Experimental results

Experiments find that TiC (polycrystal, cubic, polycrystal average from single-crystal data, 293 K) has a Poisson's ratio of 0.2.
Experiment gives Mg2SiO4 (Pnma, forsterite) a Poisson's ratio of 0.24.
Experiment gives Cr3C2 a Poisson's ratio of 0.28.
Experiments find that SiC (F-43m, 3C (β)) has a Poisson's ratio of 0.14.
Experiments find that Cu (polycrystal, fcc) has a Poisson's ratio of 0.33.
Experiments find that TaC0.90 (polycrystal, 298 K) has a Poisson's ratio of 0.15.
Experiment gives CsBr (polycrystal, cubic, 293 K) a Poisson's ratio of 0.26.
Experiments find that Rb (bcc) has a Poisson's ratio of 0.36.
Experiments find that ZnS (standard grade) has a Poisson's ratio of 0.29.
Experiments find that Nb (annealed) has a Poisson's ratio of 0.38.
Experiment gives Al2O3 (isotropic average from single-crystal constants, 800 K) a Poisson's ratio of 0.24.
Experiment gives SiO2 (amorphous, silica glass, transparent silica glass) a Poisson's ratio of 0.17.
Experiment gives La (P63/mmc, dhcp, 300 K) a Poisson's ratio of 0.28.
Experiments find that GaN has a Poisson's ratio of 0.23.
Experiments find that Cu (treated as isotropic solid) has a Poisson's ratio of 0.32.
Experiments find that C (Fd-3m, diamond, CVD diamond) has a Poisson's ratio of 0.069.
Experiment gives ZrB2 (P6/mmm, AlB2 type) a Poisson's ratio of 0.14.
Experiment gives NiAl (Pm-3m, CsCl type (B2)) a Poisson's ratio of 0.31.
Experiments find that Sc (298 K) has a Poisson's ratio of 0.28.
Experiments find that PuO2 (fluorite, 298 K) has a Poisson's ratio of 0.28.
Experiments find that Ta (polycrystal, commercial purity, 298 K) has a Poisson's ratio of 0.35.
Experiment gives CaSO4 (anhydrite) a Poisson's ratio of 0.28.
Experiments find that SiC (ceramic, hot pressed, grade SiC-HPN) has a Poisson's ratio of 0.15.
Experiment gives Ni (polycrystal, magnetically biased, constant flux density B) a Poisson's ratio of 0.3.